composition & method & density [g/cm³] \\
\hline
Pt (printed as specific gravity, pure metal) & experiment & 22 \\
NaMnF3 & experiment & 3.5 \\
H2O (ice, 233 K) & experiment & 0.92 \\
AgCl & experiment & 5.6 \\
NbC0.785 (NaCl type) & experiment & 7.7 \\
Ba2P2O7 (listed as specific gravity) & experiment & 3.9 \\
Cu (291 K) & experiment & 8.9 \\
Cu7As (algodonite, orthorhombic) & experiment & 8.6 \\
Tb2O2S & experiment & 7.6 \\
CsTbSiS4 (orthorhombic, X-ray density) & experiment & 4 \\
Cu2FeSnS4 (tetragonal (stannite), calculated from lattice parameters) & experiment & 4.4 \\
DySI (hexagonal) & experiment & 5.2 \\
Cs2Hg2USe5 (monoclinic, calculated from X-ray cell, 153 K) & experiment & 6.5 \\
SiO2 (tridymite, printed as specific gravity) & experiment & 2.2 \\
BP (F-43m, sphalerite, theoretical (X-ray) density) & experiment & 3 \\
TlSmSe2 (monoclinic) & experiment & 6.9 \\
K (printed as specific gravity) & experiment & 0.86 \\
Be3Al2Si6O18 (beryl, hexagonal, 298 K) & experiment & 2.6 \\
SbTeI (Pnma, 298 K) & experiment & 6 \\
Mg1.9V3O8 (monoclinic) & experiment & 3.4 \\
Ni (printed as specific gravity) & experiment & 8.8 \\
In2Sb4Te3 (experimental density) & experiment & 5.7 \\
Pr6O11 & experiment & 6.8 \\
SrSiF6(H2O)2 (monoclinic, 290.65 K) & experiment & 3 \\
Pb2GeSe4 (α, monoclinic, X-ray density) & experiment & 6.7 \\
Sb (hexagonal, 293 K) & experiment & 6.7 \\
SiC (P63mc, 6H, 300 K) & experiment & 3.2 \\
TaC (X-ray (theoretical) density) & experiment & 15 \\
Sr3Se(GeOSe3) (orthorhombic, calculated from X-ray cell) & experiment & 4.8 \\
LiAlSi4O10 (petalite) & experiment & 2.4 \\
Ce2(SO4)3 (288 to 298 K) & experiment & 3.9 \\
CuFe2O4 & experiment & 5.4 \\